compound & method & density [g/cm³] \\
\hline
Bi4S3 (R-3m, ikunolite) & experiment & 7.97 \\
MgSO4(MgO)5(H2O)8 (magnesium oxysulphate) & experiment & 2.3 \\
SiO2 (P41212, keatite) & experiment & 2.502 \\
NaCaB5O9(H2O)8 (ulexite) & experiment & 1.963 \\
GaF3 (298 K) & experiment & 4.47 \\
SmAlO3 (perovskite) & experiment & 7.18 \\
GdB6 (cubic) & experiment & 5.32 \\
NbB2 & experiment & 6.98 \\
Al3(PO4)2(OH)3(H2O)9 (kingite) & experiment & 2.3 \\
GdFe11Ti (I4/mmm, ThMn12 type, theoretical density from lattice constants) & experiment & 7.7619 \\
Pu (C2/m, β, monoclinic, I2/m cell setting, 463 K) & experiment & 17.7 \\
P (red phosphorus, 288 K) & experiment & 2.34 \\
Gd2.1Co16.8 (R-3m, Th2Zn17 type) & experiment & 8.81 \\
ZrSiO4 (zircon) & experiment & 4.6 \\
LiNH2 (tetragonal) & experiment & 1.18 \\
TiO2 (tetragonal, 4/mmm) & experiment & 4.28 \\
Ho2S3 (monoclinic) & experiment & 6.07 \\
BeAl2O4 (chrysoberyl) & experiment & 3.65 \\
SiO2 (low-temperature tridymite) & experiment & 2.26 \\
Mg0.94Fe0.06SiO3 (Pbca, orthorhombic pyroxene, 298 K) & experiment & 3.272 \\
BaHPO4 & experiment & 4.17 \\
NiFe2O4 & experiment & 5.34 \\
YbBr3 (R-3, FeCl3 type) & experiment & 5.1 \\
AlPO4(H2O)2 (Pbca, variscite, measured specific gravity) & experiment & 2.57 \\
Re (P63/mmc, hcp) & experiment & 20.9 \\
Ag7PbP3S12 (monoclinic, 298 K) & experiment & 4.865 \\
Sn (approximate) & experiment & 7.3 \\
Ca2Si3O7(OH)2(H2O) (gyrolite, calculated from X-ray cell) & experiment & 2.4 \\
HPO3 (amorphous, 83 K) & experiment & 2.18 \\
S (amorphous, specific gravity relative to water, 293 K) & experiment & 2.046 \\
Mg (fibre) & experiment & 1.74 \\
NaHSi2O4(OH)2(H2O)2 (kanemite) & experiment & 1.93 \\